{"formula": "AgBr (film, from direct-exciton peak splitting)", "source": "measured", "spin-orbit splitting of the valence band [eV]": 0.54}
{"formula": "KCl", "source": "measured", "spin-orbit splitting of the valence band [eV]": 0.15}
{"formula": "Ge (4.2 K)", "source": "measured", "spin-orbit splitting of the valence band [eV]": 0.29}
{"formula": "NaCl", "source": "measured", "spin-orbit splitting of the valence band [eV]": 0.12}
{"formula": "Si (Fd-3m, diamond)", "source": "measured", "spin-orbit splitting of the valence band [eV]": 0.04}
{"formula": "AlAs (300 K)", "source": "measured", "spin-orbit splitting of the valence band [eV]": 0.28}
{"formula": "CuBr", "source": "measured", "spin-orbit splitting of the valence band [eV]": 0.15}
{"formula": "ZnS (cubic)", "source": "measured", "spin-orbit splitting of the valence band [eV]": 0.068}
{"formula": "ZnGeP2 (I-42d, chalcopyrite, from observed transition splittings, crystal field separated)", "source": "measured", "spin-orbit splitting of the valence band [eV]": 0.07}